Measurements on NaCl (293 K) yield a heat capacity of 50.8 J/(mol K).

By experiment, one obtains for Ti (mean over the range, 273 to 373 K) a heat capacity of 24.9 J/(mol K).

Measurements on Ag (297.81 K) yield a heat capacity of 25.51 J/(mol K).

Measurements on Pt (standard conditions) yield a heat capacity of 26.1 J/(mol K).

By experiment, one obtains for Dy (P63/mmc, hcp) a heat capacity of 28.12 J/(mol K).

Measurements on La2O3 (298 K) yield a heat capacity of 108.78 J/(mol K).

By experiment, one obtains for CuCl2 (298.15 K) a heat capacity of 71.9 J/(mol K).

By experiment, one obtains for LiF a heat capacity of 42.02 J/(mol K).